Experimental results

Tl (Im-3m, bcc, for Au) by measurement -> activation energy of diffusion 6 kcal/mol
Ag0.48Mg0.52 (Pm-3m, B2, for Ag, 773 to 973 K) by measurement -> activation energy of diffusion 38 kcal/mol
InAs (F-43m, zinc blende, for S, 873 to 1173 K) by measurement -> activation energy of diffusion 50.7 kcal/mol
Fe (α, bcc, for C) by measurement -> activation energy of diffusion 19.8 kcal/mol
Ti (β, chemical diffusion, dilute solute, for C, 1223 to 1423 K) by measurement -> activation energy of diffusion 48.4 kcal/mol
Nb (for C, 1173 to 1373 K) by measurement -> activation energy of diffusion 32 kcal/mol
Mg (for Ag, in the basal plane, 752 to 913 K) by measurement -> activation energy of diffusion 35.4 kcal/mol
Ti (Im-3m, β, for Ni, 1173 to 1523 K) by measurement -> activation energy of diffusion 29.6 kcal/mol